Values from experiment

As measured, Dy (P63/mmc, hcp) is found to have a Curie temperature of 90 K.
YFe10V2 was studied experimentally, and its Curie temperature equals 532 K.
Gd (monolayer, one-monolayer Gd(0001) on W(110)) was studied experimentally, and its Curie temperature equals 271 K.
As measured, Y3CoNi12B2 is found to have a Curie temperature of 106 K.
MnRuAs (P-62m, Fe2P type) was studied experimentally, and its Curie temperature equals 496 K.
As measured, La0.67Ca0.33MnO3 (16O sample, oxygen-excess O3+y (cation vacancies)) is found to have a Curie temperature of 267 K.
Cr3SeTe3 (powder, sintered powder) was studied experimentally, and its Curie temperature equals 214 K.
Sr4Ru3O10 was studied experimentally, and its Curie temperature equals 105 K.